Experimental results

composition	Vickers hardness (measured) [kgf/mm²]
Zr2Be17 (2.5 kg load, 298 K)	1130
Ti5Si3 (100 g load)	986
W (Im-3m, bcc)	225
CuBiS2 (emplectite, perpendicular to elongation)	222